- Bi2S3 (298 K): formation enthalpy (experimental) -143 kJ/mol
- PCl5 (298 K): formation enthalpy (experimental) -463 kJ/mol
- WC (α): formation enthalpy (experimental) -40 kJ/mol
- NbN (298 K): formation enthalpy (experimental) -235.1 kJ/mol
- Pb3O4 (298 K): formation enthalpy (experimental) -718 kJ/mol
- ThS (298.15 K): formation enthalpy (experimental) -395.4 kJ/mol
- NiBr2 (298 K): formation enthalpy (experimental) -212 kJ/mol
- CoS: formation enthalpy (experimental) -82.8 kJ/mol
- C (diamond): formation enthalpy (experimental) 2.093 kJ/mol
- SbI3 (298 K): formation enthalpy (experimental) -100.42 kJ/mol
- TiO: formation enthalpy (experimental) -520 kJ/mol
- Ir2S3 (orthorhombic): formation enthalpy (experimental) -245 kJ/mol
- CF0.237 (fluorine-intercalated graphite, 298 K): formation enthalpy (experimental) -25.43 kJ/mol
- Mg3Sb2 (hexagonal, 298 K): formation enthalpy (experimental) -300 kJ/mol